Laboratory data

[measured] LaTi0.8Cu0.2O3 (perovskite, Ti 2p3/2, spent catalyst after H2 reduction and CO hydrogenation, for Ti): core-level binding energy = 457.3 eV
[measured] SnO2 (film, 3d5/2, for Sn): core-level binding energy = 486.77 eV
[measured] NaPO3 (2s, for P): core-level binding energy = 192 eV
[measured] CaV2O6 (V 2p3/2, as-received, for V): core-level binding energy = 517.4 eV